Values from experiment

GaN was studied experimentally, and its zone-centre TO phonon equals 16 THz.

MgO was studied experimentally, and its zone-centre TO phonon equals 12 THz.

InP (cubic) was studied experimentally, and its zone-centre TO phonon equals 9.1 THz.